Laboratory data

Experiments find that S (α, 298 K) has a Debye temperature of 527 K.